Values from experiment

Q: What standard entropy has been measured for AlPO4(H2O)2 (orthorhombic, 298.15 K)?
A: 134 J/(mol K).

Task: give the experimental result for CaCO3 (limestone (calcite), 298.15 K).
Answer: standard entropy 92.9 J/(mol K)

Q: What standard entropy has been measured for SrCO3 (298 K)?
A: 97 J/(mol K).

Task: give the experimental result for CaSn (298 K).
Answer: standard entropy 70.7 J/(mol K)

Q: What standard entropy has been measured for Fe (298.15 K)?
A: 27.28 J/(mol K).

Task: give the experimental result for LiCl (298 K).
Answer: standard entropy 59 J/(mol K)

Task: give the experimental result for U3O8 (298 K).
Answer: standard entropy 282.5 J/(mol K)

Q: What standard entropy has been measured for Ca3Al2(OH)12 (298 K)?
A: 422 J/(mol K).

Task: give the experimental result for SrBi2O4 (298.15 K).
Answer: standard entropy 206.1 J/(mol K)

Q: What standard entropy has been measured for NH4I (cubic, 298 K)?
A: 117.2 J/(mol K).

Q: What standard entropy has been measured for CuSO4 (298 K)?
A: 113.4 J/(mol K).

Q: What standard entropy has been measured for USi3 (298 K)?
A: 106.3 J/(mol K).

Task: give the experimental result for RbClO3 (298.15 K).
Answer: standard entropy 151.8 J/(mol K)

Task: give the experimental result for Na2SO3 (298 K).
Answer: standard entropy 145.94 J/(mol K)

Task: give the experimental result for Zr (hexagonal).
Answer: standard entropy 39 J/(mol K)

Q: What standard entropy has been measured for CoSO4 (298 K)?
A: 113.3 J/(mol K).